{"formula": "Mg2SiO4 (polycrystal, wadsleyite (β), to 3 GPa, some porosity, 298 K)", "source": "measured", "pressure derivative of the bulk modulus": 4.8}
{"formula": "Cr2O3", "source": "measured", "pressure derivative of the bulk modulus": 2}
{"formula": "V", "source": "measured", "pressure derivative of the bulk modulus": 3.8}
{"formula": "Al (Fm-3m, isothermal)", "source": "measured", "pressure derivative of the bulk modulus": 4.8}
{"formula": "Fe (Im-3m, α (bcc))", "source": "measured", "pressure derivative of the bulk modulus": 5.5}
{"formula": "RbCl (Fm-3m, rock salt, isothermal, 298 K)", "source": "measured", "pressure derivative of the bulk modulus": 5.4}
{"formula": "Cs (isothermal)", "source": "measured", "pressure derivative of the bulk modulus": 3.8}
{"formula": "GeO2 (P3121, α-quartz)", "source": "measured", "pressure derivative of the bulk modulus": 2.2}
{"formula": "Al2O3 (R-3c, corundum, adiabatic)", "source": "measured", "pressure derivative of the bulk modulus": 4.3}
{"formula": "Mg2SiO4 (wadsleyite (β), adiabatic, anhydrous)", "source": "measured", "pressure derivative of the bulk modulus": 4.6}
{"formula": "KCl (isothermal, 298 K)", "source": "measured", "pressure derivative of the bulk modulus": 5.5}
{"formula": "InSe (R3m, powder, γ)", "source": "measured", "pressure derivative of the bulk modulus": 4}
{"formula": "GaAs (6-coordinate, high-pressure phase)", "source": "measured", "pressure derivative of the bulk modulus": 4.8}
{"formula": "Fe0.902Ni0.098 (α (bcc))", "source": "measured", "pressure derivative of the bulk modulus": 5.7}
{"formula": "Al2O3 (ceramic, alpha (corundum), adiabatic, linear fit to 10 GPa, 298 K)", "source": "measured", "pressure derivative of the bulk modulus": 4.4}
{"formula": "Al (Fm-3m)", "source": "measured", "pressure derivative of the bulk modulus": 4.8}
{"formula": "NaCl", "source": "measured", "pressure derivative of the bulk modulus": 5.3}
{"formula": "S", "source": "measured", "pressure derivative of the bulk modulus": 7}
{"formula": "Fe2O3 (hematite)", "source": "measured", "pressure derivative of the bulk modulus": 4.5}
{"formula": "CsI (isothermal, 298 K)", "source": "measured", "pressure derivative of the bulk modulus": 5.9}
{"formula": "C (diamond)", "source": "measured", "pressure derivative of the bulk modulus": 4}
{"formula": "CsCl", "source": "measured", "pressure derivative of the bulk modulus": 5.4}
{"formula": "Al (Fm-3m, fcc, isothermal, 77 K)", "source": "measured", "pressure derivative of the bulk modulus": 4.7}
{"formula": "NaCl (Fm-3m)", "source": "measured", "pressure derivative of the bulk modulus": 4.9}